Li₂In₂SiSe₆'s energy gap is around 2.54 eV.

Li₂MnSnSe₄ possesses an energy gap of about 2.03 eV.